Laboratory data

- Al2O3 (α, lightly Cr-doped (ruby)): density (measured) 3.98 g/cm³
- V2O5 (Pmn21): density (measured) 3.357 g/cm³
- NiAs (P63/mmc, niccolite): density (measured) 8 g/cm³
- Bi2Mo3O12 (α): density (measured) 6.197 g/cm³
- K2CrO4: density (measured) 2.711 g/cm³
- Pd (film, before hydrogen exposure): density (measured) 12.02 g/cm³
- Cu6Al2Si10O29(H2O)5 (ajoite): density (measured) 2.96 g/cm³
- PdAl2Cl8 (P21/c, directly measured density): density (measured) 2.35 g/cm³
- Mg7SiB2N8 (orthorhombic high-pressure modification): density (measured) 2.84 g/cm³
- Cr2O3 (R-3c, corundum): density (measured) 5.2 g/cm³
- Sr(Sc0.5Os0.5)O3 (perovskite-type): density (measured) 6.518 g/cm³
- CoS (sulfur-rich CoS1+x, x = 0.04-0.13): density (measured) 5.45 g/cm³
- Dy (P63/mmc, hcp, 298 K): density (measured) 8.55 g/cm³
- KSbF3NO3 (Pbca, orthorhombic): density (measured) 3.29 g/cm³
- NaCuFe2(VO4)3 (P-1, howardevansite, calculated from X-ray cell): density (measured) 3.814 g/cm³
- Mn4Fe2(PO4)4(OH)2(H2O)8 (P2/c, jahnsite-(MnMnMn)): density (measured) 2.9 g/cm³
- Nd4InSbSe9 (tetragonal, X-ray density): density (measured) 6.351 g/cm³
- K2S5O6(H2O)1.5: density (measured) 2.113 g/cm³
- ZnFe2O4 (franklinite): density (measured) 5.34 g/cm³
- K3Nd(PO4)2 (P21/m, monoclinic): density (measured) 3.75 g/cm³
- LiI (cubic, 298 K): density (measured) 4.06 g/cm³
- SiO2 (low cristobalite, 293 K): density (measured) 2.33 g/cm³
- Co(IO3)2 (298 K): density (measured) 5.09 g/cm³
- Be3Al2Si6O18 (beryl (emerald), natural gem, Cr-coloured): density (measured) 2.71 g/cm³